composition & method & band gap [eV] \\
\hline
SnS2 (direct, 298 K) & experiment & 2.2 \\
AlAs (F-43m, zincblende, 298 K) & experiment & 2.15 \\
Si (film, microcrystalline, approximate, about same as crystalline Si) & experiment & 1.12 \\
Tl3SbS3 (direct) & experiment & 1.48 \\
PdS (approximate, n-type) & experiment & 1.6 \\
CdS (P63mc, wurtzite, low temperature, from optical absorption edge) & experiment & 2.58 \\
Sn (α, direct, zero-gap) & experiment & 0.0 \\
La2CaB10O19 & experiment & 8.3 \\